Values from experiment

composition	thermal conductivity (experimental) [W/(cm K)]
CaSnO3 (specimen density 5.08 g/cm3, 0.57% water absorption, 318.7 K)	0.0327